Measured properties

ZnO (clamped, along c, 298 K) by measurement -> static permittivity 8.84
ErTiTaO6 (Pbcn, ceramic, euxenite, at microwave frequency) by measurement -> static permittivity 20.6
NaBa2Nb5O15 (along c, 298 K) by measurement -> static permittivity 43
Zn1.8SiO3.8 (ceramic, at microwave frequency, nominal nonstoichiometric composition, sintered at 1300 C) by measurement -> static permittivity 6.6
Li2SO4(H2O) (monoclinic, point group 2, neither constant stress nor constant strain, along Z (33)) by measurement -> static permittivity 4.95
Ca2Mg5Si8O22(OH)2 (tremolite) by measurement -> static permittivity 7.6
LiH3(SeO3)2 (tensor component 22, along b, 298 K) by measurement -> static permittivity 12.9
Nd2S3 (I-43d, γ, Th3P4-defect structure) by measurement -> static permittivity 18.35
ZnTa2O6 (ceramic, microwave frequency) by measurement -> static permittivity 30.3
LiNbO3 (clamped, congruent Li/Nb=0.972, along c) by measurement -> static permittivity 26.2
CaCO3 (aragonite, static (infinite wavelength), along c) by measurement -> static permittivity 7
Li2B4O7 (tetragonal (4mm), along c) by measurement -> static permittivity 8.07